Reported measurements

As measured, Al2O3 (R-3c, at 1014 nm, sapphire, along c, 293 K) is found to have a refractive index of 1.7479. As measured, (NH4)2Mn(SO4)2(H2O)6 (at 589 nm, monoclinic, middle principal value) is found to have a refractive index of 1.484.